Measured properties

Cs4SnO4 by measurement -> unit cell a = 11.81 Å, b = 7.28 Å, c = 11.67 Å
AsS (pararealgar) by measurement -> unit cell a = 9.93 Å, b = 9.69 Å, c = 8.5 Å
RbAg4I5 by measurement -> unit cell a = 11.24 Å
Pb2SO5 (monoclinic) by measurement -> unit cell a = 13.75 Å, b = 5.7 Å, c = 7.06 Å
Nb0.9Cr0.1 (Nb-side solubility limit) by measurement -> unit cell a = 3.25 Å
LaI3 (orthorhombic) by measurement -> unit cell a = 10.05 Å, b = 14.1 Å, c = 4.33 Å
Co (Fm-3m, β, fcc, in vacuo) by measurement -> unit cell a = 3.55 Å
Al0.6V8O20(H2O)9 (bariandite) by measurement -> unit cell a = 11.7 Å, b = 3.63 Å, c = 29.06 Å
Ni10P3Sn5 (T3, triclinic Ni10P3Sn5 type) by measurement -> unit cell a = 6.47 Å
Pr2Rh3Ge5 (U2Co3Si5 type) by measurement -> unit cell a = 10.07 Å, b = 12.09 Å, c = 5.97 Å
Cu4Sn2Cr6Se15 (cubic) by measurement -> unit cell a = 11.24 Å
Cr0.9Nb0.02S (hexagonal Cr1-xS type, inclusion in steel, microprobe composition) by measurement -> unit cell a = 3.48 Å, c = 5.84 Å
Li3P7 by measurement -> unit cell a = 9.74 Å, b = 10.54 Å, c = 7.6 Å
Cu2O (Pn-3m, cuprite) by measurement -> unit cell a = 4.28 Å
MgSiO3 (perovskite) by measurement -> unit cell a = 4.78 Å
FeNi2S4 (violarite, spinel type) by measurement -> unit cell a = 9.46 Å